UAs0.35P0.65 | experimental | Néel temperature 121 K
AuMn | experimental | Néel temperature 480 K
LaSrVO4 (approximate) | experimental | Néel temperature 10 K
TbRu4P12 (Im-3, filled skutterudite, approximate value) | experimental | Néel temperature 20 K
CrSe (P63/mmc, NiAs type) | experimental | Néel temperature 320 K
PrCo2B2C (approximate) | experimental | Néel temperature 10 K
NpP (NaCl type) | experimental | Néel temperature 130 K
UPt3 (approximate; small-moment antiferromagnetism) | experimental | Néel temperature 6 K
Mn3Zn0.93N (approximate, first-order transition) | experimental | Néel temperature 185 K
Cr1.01Sb | experimental | Néel temperature 713 K
GdMo6S8 (Chevrel phase) | experimental | Néel temperature 0.85 K
Dy (to basal plane spiral) | experimental | Néel temperature 176 K
PrTiO3 (ceramic) | experimental | Néel temperature 89 K
EuSe (upper limit of NNSS antiferromagnetic phase, which exists from 2.8 K) | experimental | Néel temperature 4.6 K
SmTiO3 (G-type) | experimental | Néel temperature 54 K
Mn27Si47 | experimental | Néel temperature 42 K